{"formula": "SnO2 (298 K)", "source": "experimental", "formation enthalpy [kJ/mol]": -610}
{"formula": "Pt(OH)2 (298 K)", "source": "experimental", "formation enthalpy [kJ/mol]": -352}
{"formula": "Co2Si (298 K)", "source": "experimental", "formation enthalpy [kJ/mol]": -114}
{"formula": "K2CuCl4(H2O)2 (298.15 K)", "source": "experimental", "formation enthalpy [kJ/mol]": -1700}
{"formula": "CuH (polymeric solid, 298 K)", "source": "experimental", "formation enthalpy [kJ/mol]": 21}
{"formula": "PbF2 (Pnma, orthorhombic, 298 K)", "source": "experimental", "formation enthalpy [kJ/mol]": -666}
{"formula": "Nb2O5 (298 K)", "source": "experimental", "formation enthalpy [kJ/mol]": -1940}
{"formula": "Cu(NO3)2 (298.15 K)", "source": "experimental", "formation enthalpy [kJ/mol]": -302}
{"formula": "S7NH (298 K)", "source": "experimental", "formation enthalpy [kJ/mol]": 89}
{"formula": "Yb2O3 (298 K)", "source": "experimental", "formation enthalpy [kJ/mol]": -1820}
{"formula": "NaN3 (298 K)", "source": "experimental", "formation enthalpy [kJ/mol]": 21}
{"formula": "BaSO4 (298 K)", "source": "experimental", "formation enthalpy [kJ/mol]": -1460}
{"formula": "Nb2O5 (298 K)", "source": "experimental", "formation enthalpy [kJ/mol]": -1940}
{"formula": "AgCNO (298 K)", "source": "experimental", "formation enthalpy [kJ/mol]": -95}
{"formula": "SiO2 (trigonal, 298 K)", "source": "experimental", "formation enthalpy [kJ/mol]": -912}
{"formula": "PbCrO4 (298 K)", "source": "experimental", "formation enthalpy [kJ/mol]": -910}
{"formula": "LiH (298 K)", "source": "experimental", "formation enthalpy [kJ/mol]": -91}
{"formula": "CrN", "source": "experimental", "formation enthalpy [kJ/mol]": -123}
{"formula": "NiTe (298 K)", "source": "experimental", "formation enthalpy [kJ/mol]": -38}
{"formula": "PbCl2 (orthorhombic, 298 K)", "source": "experimental", "formation enthalpy [kJ/mol]": -359}
{"formula": "Ca(NO3)2(H2O)4 (298 K)", "source": "experimental", "formation enthalpy [kJ/mol]": -2130}
{"formula": "Ca6Al2(SO4)3(OH)12(H2O)7 (298 K)", "source": "experimental", "formation enthalpy [kJ/mol]": -11500}
{"formula": "VI2 (α, trigonal)", "source": "experimental", "formation enthalpy [kJ/mol]": -256}
{"formula": "Mg3N2 (298 K)", "source": "experimental", "formation enthalpy [kJ/mol]": -461}